{"formula": "BaTiO3 (film, at 1 GHz, approximate, epitaxial composition-spread film on LaAlO3)", "source": "experimental", "static permittivity": 400}
{"formula": "Pb1.5Ca1.5MgNb2O9 (ceramic, at microwave frequency)", "source": "experimental", "static permittivity": 86}
{"formula": "LiTaO3 (largest value, 300 K)", "source": "experimental", "static permittivity": 58}
{"formula": "Se (amorphous, 10 kHz to 25 GHz, 298 K)", "source": "experimental", "static permittivity": 6}
{"formula": "Ba0.85Ca0.15Ti0.9Zr0.1O3 (ceramic, rhombohedral-tetragonal phase boundary, 298 K)", "source": "experimental", "static permittivity": 3000}
{"formula": "BiFeO3 (ceramic, combustion-synthesised)", "source": "experimental", "static permittivity": 46}
{"formula": "PbTe (bulk, 300 K)", "source": "experimental", "static permittivity": 412}
{"formula": "PbTi0.48Zr0.52O3 (ceramic)", "source": "experimental", "static permittivity": 730}
{"formula": "Y3AlFe4O12 (garnet)", "source": "experimental", "static permittivity": 15}
{"formula": "Zr0.875Sn0.25Ti0.875O4 (ceramic, at microwave frequencies)", "source": "experimental", "static permittivity": 37}
{"formula": "ZnO (P63mc, wurtzite, averaged)", "source": "experimental", "static permittivity": 8.5}
{"formula": "Ba0.4Sr0.6TiO3 (film, at 1 MHz, as-deposited film on MgO, 300 K)", "source": "experimental", "static permittivity": 2620}